Q: What reflectance has been measured for Ni (at 1000 nm, derived from optical constants, 298 K)?
A: 74 %.

Q: What reflectance has been measured for Rh (film, at 300 nm, evaporated on glass, 293 K)?
A: 67 %.